Values from experiment

As measured, CdS (Cd-saturated, for Cd, 973 to 1423 K) is found to have an activation energy of diffusion of 2 eV.

Ti0.82Cr0.18 (beta, for Cr, 1198 to 1473 K) was studied experimentally, and its activation energy of diffusion equals 1.9297 eV.

As measured, HfC (for Hf) is found to have an activation energy of diffusion of 7.927 eV.

Hg0.8Cd0.2Te (slow component, independent of Hg pressure, for Hg, 623 to 773 K) was studied experimentally, and its activation energy of diffusion equals 1.7 eV.

As measured, GaAs (for Cr) is found to have an activation energy of diffusion of 3.4 eV.

GaAs (rapid thermal processing, ZnO-doped film source, for Zn, 873 to 973 K) was studied experimentally, and its activation energy of diffusion equals 2.2 eV.

Si (H in bond-centre sites, for H) was studied experimentally, and its activation energy of diffusion equals 0.48 eV.

As measured, PbF2 (β (cubic), fluorine motion, BPP analysis, for F, 298 to 573 K) is found to have an activation energy of diffusion of 0.74 eV.

As measured, Ta (Im-3m, bcc, self-diffusion, sum of vacancy formation and migration energies, for Ta) is found to have an activation energy of diffusion of 4.25 eV.

Si (interstitial mechanism, for He) was studied experimentally, and its activation energy of diffusion equals 1.26 eV.

As measured, Ni (fcc, for D, 670 to 1280 K) is found to have an activation energy of diffusion of 0.401 eV.

As measured, Si (polycrystal, solid-state crystallized film, effective diffusion at high deuterium concentration, for D) is found to have an activation energy of diffusion of 0.63 eV.

Fe (for Fe) was studied experimentally, and its activation energy of diffusion equals 2.89 eV.

Na (bcc, for Na) was studied experimentally, and its activation energy of diffusion equals 0.5 eV.

Au (for Au, 559 to 685 K) was studied experimentally, and its activation energy of diffusion equals 1.75 eV.

KCl (Fm-3m, NaCl type, for Cl, 803 to 1003 K) was studied experimentally, and its activation energy of diffusion equals 2 eV.

As measured, GaSb (component labelled II, for Fe, 773 to 923 K) is found to have an activation energy of diffusion of 2.3 eV.

TiAl (γ, 53-56 at.% Al, derived via Darken-Manning equation, not tracer, for Al) was studied experimentally, and its activation energy of diffusion equals 3.71 eV.

Fe (dilute, for Mo, 1184 to 1665 K) was studied experimentally, and its activation energy of diffusion equals 2.5228 eV.

As measured, Si (for Sn) is found to have an activation energy of diffusion of 4.91 eV.

As measured, H2O (hexagonal ice, for H) is found to have an activation energy of diffusion of 0.63 eV.

Fe (Im-3m, α, bcc, lattice self-diffusion, for Fe) was studied experimentally, and its activation energy of diffusion equals 2.95 eV.

KBr (for Pb, 548 to 673 K) was studied experimentally, and its activation energy of diffusion equals 0.91 eV.

Ag (at 0.79-0.99 of melting point, for Cu) was studied experimentally, and its activation energy of diffusion equals 2 eV.

Si (interstitial diffusion, for Cr, 1173 to 1523 K) was studied experimentally, and its activation energy of diffusion equals 1 eV.

Ta (dilute limit, for D) was studied experimentally, and its activation energy of diffusion equals 0.153 eV.

As measured, Si (enhanced effective diffusion, high P concentration, 37.5 wt% P2O5 spin-on source, for P, 1273 to 1473 K) is found to have an activation energy of diffusion of 3.4 eV.

GaAs (for Zn, 1023 to 1273 K) was studied experimentally, and its activation energy of diffusion equals 3 eV.

GaSb (intrinsic, for Ga, 923 to 973 K) was studied experimentally, and its activation energy of diffusion equals 3.15 eV.

Co (lattice self-diffusion, for Co) was studied experimentally, and its activation energy of diffusion equals 2.94 eV.

Pt (at 0.67-0.92 of melting point, for Ag) was studied experimentally, and its activation energy of diffusion equals 2.68 eV.

Fe (Im-3m, α, bcc, interstitial, for N) was studied experimentally, and its activation energy of diffusion equals 0.79805 eV.